Experimental results

| composition | Knoop hardness [GPa], experimental |
|---|---|
| B4C | 27 |
| Si3N4 (ceramic, hot pressed, typical value) | 15 |
| PtCo (ordered) | 4.1 |
| SiC (ceramic, hot pressed 2100 C with 0.83 wt% Al additive, mostly 6H) | 20 |
| TiC0.80 (Fm-3m, NaCl structure, maximum over indenter orientations and crystal faces) | 23 |
| B4C (50 g load) | 34 |
| BeO (polycrystal, load 0.981 N, grain size 20-50 um, density 2900 kg/m3, before irradiation) | 11 |
| C (Fd-3m, (111) face, diamond, Type I, along [1-10]) | 55 |
| HfC (Fm-3m, NaCl structure, minimum over indenter orientations and crystal faces) | 18 |
| TaB2 (P6/mmm, C32, 30 g load) | 25 |
| VC0.84 (Fm-3m, NaCl structure, maximum over indenter orientations and crystal faces) | 26 |
| SiC (ceramic, load 0.98 N, hot pressed, grade SiC-N) | 23 |
| BN (F-43m, cubic) | 48 |
| SiC (ceramic, 500 g load, mixed 4H/6H, powder with 0.38 wt% O) | 22 |
| (ZrO2)0.97(Y2O3)0.03 (ceramic, sintered, density 5.966 g/cm3) | 11 |
| SiC (ceramic, 1.65 wt% Al additive, hot pressed 2000 C, mixed polytypes) | 20 |
| BN (F-43m, polycrystal, cubic, approximate, 298 K) | 40 |
| SiC | 27 |
| Cr7C3 (load 0.01 kgf) | 12 |
| AlSb | 4 |
| C (Fd-3m, (001) face, diamond, type I, load 4.9 N, along [110], 298 K) | 81 |
| Al6Si2O13 (ceramic, mullite, as received, load 0.98 N) | 15 |
| PrB6 (polycrystal, load 980 mN) | 21 |
| GaAs (F-43m, film, sphalerite, p-type, Ge-doped laser active layer) | 6 |
| Al2O3 (298 K) | 27 |